Measured properties

By experiment, one obtains for KH2PO4 (tetragonal, 293 K) a piezoelectric coefficient d14 of 1.3 pC/N.